Values from experiment

Q: What vacancy formation energy has been measured for Au?
A: 90.9 kJ/mol.

Q: What vacancy formation energy has been measured for Al?
A: 68 kJ/mol.